Experimental results

formula & method & density [g/cm³] \\
\hline
ZnGa2S4 (defect chalcopyrite or defect stannite, 298 K) & experiment & 3.7 \\